## Si (interstitial Co, intrinsic Si, for Co, 973 to 1273 K)
Measured results
activation energy of diffusion: 0.69 eV

## SiC (for Li, 1523 to 2473 K)
Measured results
activation energy of diffusion: 1.7 eV

## Au (for Al)
Measured results
activation energy of diffusion: 1.4 eV

## V (α, for H, 273 to 573 K)
Measured results
activation energy of diffusion: 0.04986 eV

## CdTe (at maximum Cd pressure, for In, 873 to 1173 K)
Measured results
activation energy of diffusion: 1.5 eV

## Al (for Al)
Measured results
activation energy of diffusion: 1.3963 eV

## CdTe (for In)
Measured results
activation energy of diffusion: 1.6 eV

## SiC (Al-doped, for C)
Measured results
activation energy of diffusion: 6.14 eV

## Ag (tracer, very dilute, for Pb, 973 to 1073 K)
Measured results
activation energy of diffusion: 1.6999 eV

## TiAl (γ, self-diffusion at high homologous temperatures, for Ti)
Measured results
activation energy of diffusion: 2.6 eV

## Ti (α, for H)
Measured results
activation energy of diffusion: 0.538 eV

## Si (interstitial diffusion, for Na)
Measured results
activation energy of diffusion: 0.72 eV

## ZnO (substitutional (aligned) In, ion implanted, for In, along [10-11], 1123 to 1323 K)
Measured results
activation energy of diffusion: 1.52 eV

## CuI (β, for Cu, 652 to 677 K)
Measured results
activation energy of diffusion: 0.91 eV

## GaSb (intrinsic, for Sb, 923 to 973 K)
Measured results
activation energy of diffusion: 3.44 eV

## SiO2 (amorphous, film, ion implanted, O2 ambient, for As)
Measured results
activation energy of diffusion: 3.7 eV

## SiO2 (amorphous, film, dry oxide, high-dose implanted B, for B, 1323 to 1473 K)
Measured results
activation energy of diffusion: 5.58 eV

## Fe (Fm-3m, γ, fcc, interstitial impurity, for C)
Measured results
activation energy of diffusion: 1.6 eV

## Fe (Im-3m, α, for N)
Measured results
activation energy of diffusion: 0.77839 eV

## NiAl2O4 (Fd-3m, spinel, 63Ni tracer, for Ni)
Measured results
activation energy of diffusion: 2.31 eV

## GaAs (for Cd)
Measured results
activation energy of diffusion: 2.6 eV

## Fe (γ, for C)
Measured results
activation energy of diffusion: 1.4717 eV

## Ni0.717Sb0.283 (Fm-3m, β, DO3 (Fe3Si type), for Ni, 873 to 1273 K)
Measured results
activation energy of diffusion: 0.637 eV

## LiNbO3 (for Yb, along c, 1203 to 1403 K)
Measured results
activation energy of diffusion: 1.46 eV